Reported measurements

Al2TiO5 (polycrystal, 298 to 1273 K) by measurement -> linear thermal expansion coefficient -1.9 10⁻⁶/K
BP (F-43m, zincblende, 400 K) by measurement -> linear thermal expansion coefficient 3.65 10⁻⁶/K
Si (873 K) by measurement -> linear thermal expansion coefficient 4.18 10⁻⁶/K
Sn (β (white tin), 273 K) by measurement -> linear thermal expansion coefficient 19.9 10⁻⁶/K